composition, source, cohesive energy [kJ/mol]
Sn (standard atomization enthalpy), lab-measured, 301
"Ra (enthalpy of atomisation at 298 K, not 0 K, 298 K)", lab-measured, 159
"Pd (enthalpy of atomization at 298 K, 298 K)", lab-measured, 377
"MgSO4 (enthalpy of atomisation at 298 K, 298 K)", lab-measured, 2710